Values from experiment

KBe2(BO3)F2 (C2, for Be-O) | lab-measured | bond length 1.59 Å
C (graphite, within the layer plane, for C-C) | lab-measured | bond length 1.42 Å
UO2(NO3)2(H2O)6 (short bond in uranyl group, for U-O) | lab-measured | bond length 1.76 Å
(NH4)2Co(SO4)2(H2O)6 (P21/c, Tutton salt, shortest of three metal-water distances (M-O9), for Co-O) | lab-measured | bond length 2.08 Å
KRh(NO2)4(NH3)2 (P-1, cis, triclinic, N of nitro ligand, for Rh-N) | lab-measured | bond length 2.01 Å
GeAsSe (Pnna, shorter of two distances, for Ge-Se) | lab-measured | bond length 2.35 Å
Al2Au (Fm-3m, fluorite, for Al-Au) | lab-measured | bond length 2.59 Å
Mg2SiO4 (Pnma, olivine type, T-O(3) bond of tetrahedron, for Si-O) | lab-measured | bond length 1.635 Å